Experimental results

Q: What linear thermal expansion coefficient has been measured for AgI (α-, β-AgI, 300 K)?
A: -1.5 10⁻⁶/K.

Q: What linear thermal expansion coefficient has been measured for Si3N4 (alpha, 298 to 1073 K)?
A: 2.9 10⁻⁶/K.

Task: give the experimental result for Al2O3 (ceramic, alpha, hot-pressed cutting tool, zero porosity, 293 to 773 K).
Answer: linear thermal expansion coefficient 7 10⁻⁶/K

Task: give the experimental result for Cd (273 to 373 K).
Answer: linear thermal expansion coefficient 29.7 10⁻⁶/K